## Na3KAl4Si4O16 (at 589 nm, nepheline, least principal value)
Experimental results
refractive index: 1.534

## Si (amorphous, at 826.6 nm)
Experimental results
refractive index: 3.86

## WO3 (film, at 589 nm)
Experimental results
refractive index: 2

## Ca2Mn3Si3O12(OH) (Cmcm, at 589 nm, orientite, middle principal value)
Experimental results
refractive index: 1.777